As measured, UHg2 (P6/mmm, hP3-UHg2 type, for Hg-Hg) is found to have a bond length of 2.873 Å.

AsS (realgar, average over 4 As sites, for As-S) was studied experimentally, and its bond length equals 2.23 Å.

As measured, Co (hcp, for Co-Co) is found to have a bond length of 2.5 Å.

As measured, Cs3CrCl6 (for Cr-Cl) is found to have a bond length of 2.324 Å.

Ru (for Ru-Ru) was studied experimentally, and its bond length equals 2.64 Å.

As measured, SnO2 (for Sn-O) is found to have a bond length of 2.06 Å.

As measured, Hg (rhombohedral, for Hg-Hg) is found to have a bond length of 3.005 Å.

As measured, BaPdF4 (I4/mcm, KBrF4 type, for Ba-F) is found to have a bond length of 2.68 Å.

As measured, Nb3Cl8 (mean, edge-bridging inner Cl, for Nb-Cl) is found to have a bond length of 2.428 Å.

Na2S2O4 (P2/c, for S-O) was studied experimentally, and its bond length equals 1.515 Å.

Fe2SiO4 (Fd-3m, spinel (γ), octahedral site, for Fe-O) was studied experimentally, and its bond length equals 2.136 Å.

KZnF3 (12-coordinated K site, for K-F) was studied experimentally, and its bond length equals 2.867 Å.

Mg (P63/mmc, hcp, for Mg-Mg) was studied experimentally, and its bond length equals 3.209 Å.

BaMo6S8 (R-3, Chevrel phase, average of two intracluster distances, for Mo-Mo, 300 K) was studied experimentally, and its bond length equals 2.684 Å.

As measured, MgAl3BSiO9 (Pnma, grandidierite, mean over AlO5 polyhedron, for Al-O, 298 K) is found to have a bond length of 1.8548 Å.

As measured, SnI4 (Pa-3, SnI4 type (D1_1), for Sn-I) is found to have a bond length of 2.65 Å.

As measured, Zn2Mo3O8 (metal-metal distance within Mo3 cluster, for Mo-Mo) is found to have a bond length of 2.524 Å.

As measured, Zn2P2O7 (C2/c, α, to bridging oxygen, first (skew) anion, for P-O, 298 K) is found to have a bond length of 1.6 Å.

As measured, CuF2(H2O)2 (shortest 2 of 6 bonds, for Cu-F) is found to have a bond length of 1.9 Å.

As measured, NbI4 (Cmc21, α, within Nb pairs along chain, for Nb-Nb) is found to have a bond length of 3.31 Å.

BrF5 (solid, apical F of square-pyramidal molecule, for Br-F) was studied experimentally, and its bond length equals 1.68 Å.

Sc2S3 (mean of six, for Sc-S) was studied experimentally, and its bond length equals 2.587 Å.

As measured, Er2FeC4 (orthorhombic, for Fe-Fe) is found to have a bond length of 2.5 Å.

(NH4)2MnF5 (mean terminal Mn-F; bridging bonds longer, for Mn-F) was studied experimentally, and its bond length equals 1.853 Å.

Gd2SiO5 (P21/c, RE Oxy A type, monoclinic, mean in SiO4 tetrahedron, for Si-O) was studied experimentally, and its bond length equals 1.63 Å.

CaZn2P2 (P-3m1, CaAl2Si2 type, for Ca-P) was studied experimentally, and its bond length equals 2.93 Å.

NiWO4 (wolframite, six equidistant O neighbours, for Ni-O) was studied experimentally, and its bond length equals 2.08 Å.

S (S10, mean over molecule, for S-S, 163 K) was studied experimentally, and its bond length equals 2.056 Å.

CdCl2 (for Cd-Cl) was studied experimentally, and its bond length equals 2.66 Å.

As measured, Mo6S8 (R-3, Chevrel phase, average of two intracluster distances, for Mo-Mo) is found to have a bond length of 2.78 Å.

Ba2Mg(BO3)2 (average over the Ba coordination shell, for Ba-O) was studied experimentally, and its bond length equals 2.812 Å.

As measured, Pb0.56La0.30TiO3 (Pm-3m, cubic perovskite, A site shared by Pb, La and vacancies, for Pb-O) is found to have a bond length of 2.77 Å.